Values from experiment

## Sm2O3 (B-type monoclinic, shortest of many Sm-O distances, for Sm-O)
Lab-measured results
bond length: 2.25 Å

## HfO2 (cubic, fluorite type, for Hf-O)
Lab-measured results
bond length: 2.21 Å

## C (graphite, for C-C, in the basal plane)
Lab-measured results
bond length: 1.424 Å

## Sr2CuF6 (P-4b2, powder, Cu(2) site, for Cu-F)
Lab-measured results
bond length: 1.82 Å

## ZnGeN2 (Pna21, wurtzite-related, mean of 4 bonds, for Zn-N)
Lab-measured results
bond length: 2.02 Å

## AgI (ZnS type, for Ag-I)
Lab-measured results
bond length: 2.815 Å

## K3Dy(PO4)2 (P21/m, shortest of 7 Dy-O bonds, for Dy-O, 296 K)
Lab-measured results
bond length: 2.257 Å

## RbAmO2CO3 (mean of 12 distances, for Rb-O)
Lab-measured results
bond length: 3.06 Å